Laboratory data

composition	core-level binding energy (lab-measured) [eV]
Ni (3p1/2,3/2 unresolved, for Ni)	65.9
AlN (film, N 1s, sputtered film on D6 steel, C 1s at 284.8 eV, for N)	396.7
Cr2O3 (2p, surface film on WC-10Co-4Cr coating, for Cr)	577.1
GaN (film, 2p3/2; as-grown surface with C and O, C 1s at 285.4 eV, for Ga)	1117.6
CsF (4d5/2, for Cs)	76.1
Tm2O3 (4d5/2, for Tm)	179.5
Na2TiF6 (2p3/2, C 1s reference 284.8 eV, for Ti)	462.6
Pr (5p, for Pr)	22.3
Al2O3 (amorphous, film, Al 2p3/2, ultrathin native oxide on Al, for Al)	74.27
Ga2O3 (C2/m, film, β, O 1s, annealed at 800 °C, for O)	531.5
Cr (2p, for Cr)	574.3
CuFeO2 (R-3m, powder, delafossite, 2p1/2, for Cu, 298 K)	952